Reported measurements

compound	refractive index (experimental)
CaCuSi4O10 (P4/ncc, at 589 nm, cuprorivaite, synthetic Vestorian Blue pigment, along c)	1.6053
BaCO3 (Pnma, at 589 nm, witherite, middle principal value)	1.676
Au (at 650 nm)	0.15
Al2O3 (film, at 550 nm, reactive low voltage ion plated, arc current 40 A, O2 pressure 10e-4 mbar)	1.66
Al2Si2O5(OH)4 (at 589 nm, nacrite, single listed value)	1.56
GaAs (F-43m, at 1500 nm, zincblende)	3.38
Mg4(OH)2(CO3)3(H2O)3 (at 589 nm, hydromagnesite, middle principal value)	1.528
Ca2B6O11(H2O)5 (at 589 nm, colemanite, single value)	1.59